Task: give the experimental result for Nb0.5Ti0.5 (at 3000 nm, annealed 1200 C).
Answer: refractive index 6.19

Q: What refractive index has been measured for Ca4Al2O7(H2O)12 (at 589 nm, hexagonal, in the basal plane)?
A: 1.538.

Task: give the experimental result for CaAl2Si2O8 (at 589 nm, anorthite, greatest principal value).
Answer: refractive index 1.588

Q: What refractive index has been measured for Y2O3 (at 60 nm)?
A: 1.041.

Task: give the experimental result for NaAlSi3O8 (P-1, at 589 nm, low albite, natural, Ramona, middle principal value).
Answer: refractive index 1.5326

Q: What refractive index has been measured for Cs2Mg(SO4)2(H2O)6 (at 434 nm, least principal value)?
A: 1.4956.

Q: What refractive index has been measured for RbCl (at 589.3 nm)?
A: 1.49.

Task: give the experimental result for Ca2Mg5Si8O22(OH)2 (at 589 nm, tremolite, middle principal value).
Answer: refractive index 1.616

Task: give the experimental result for Al6Si2O13 (at 589 nm, mullite, artificial, free of Fe2O3 and TiO2, greatest principal value).
Answer: refractive index 1.654

Task: give the experimental result for HgS (at 589 nm, cinnabar, along c).
Answer: refractive index 3.2

Task: give the experimental result for KClO3 (at 589 nm, monoclinic, lower of two listed indices).
Answer: refractive index 1.409

Task: give the experimental result for Ca2Mg5Si8O22(OH)2 (C2/m, at 589 nm, tremolite, greatest principal value).
Answer: refractive index 1.63

Task: give the experimental result for BaTiO3 (P4mm, at 550 nm, tetragonal, in the basal plane).
Answer: refractive index 2.458

Task: give the experimental result for SiO2 (amorphous, at 587.6 nm, vitreous silica, fused rock crystal).
Answer: refractive index 1.4586

Task: give the experimental result for CaAl2(Al2Si2O10)(OH)2 (at 589 nm, margarite, single mean value for anisotropic crystal).
Answer: refractive index 1.65

Q: What refractive index has been measured for SiO (film, at 6000 nm, evaporated)?
A: 1.7.